When LaSr3Fe3O10 (I4/mmm, Ruddlesden-Popper n=3) is measured, the unit cell is a = 3.87 Å, c = 28.06 Å.
Researchers measured Ta2N (P-31m, β) and found that its unit cell is a = 5.285 Å, c = 4.919 Å.
Researchers measured PbFe12O19 (P63/mmc, magnetoplumbite) and found that its unit cell is a = 5.877 Å, c = 23 Å.
Researchers measured Ca3N2 (γ, orthorhombic) and found that its unit cell is a = 17.82 Å, b = 11.56 Å, c = 3.58 Å.
When Cu9Sb2 (δ (A3 superstructure)) is measured, the unit cell is a = 10.84 Å, c = 8.61 Å.
Researchers measured CuGd3GeS7 (hexagonal) and found that its unit cell is a = 9.95 Å.
Researchers measured Zr0.942Y0.058O1.971 (P42/nmc, tetragonal, 3 mol% Y2O3) and found that its unit cell is a = 3.61 Å, c = 5.168 Å.
Researchers measured Tm2O3 (cubic) and found that its unit cell is a = 10.52 Å.